LaSb2 is a metal, with no band gap. It takes 0.09 eV to lift an electron across the band gap of Sb2Se1.5Te1.5.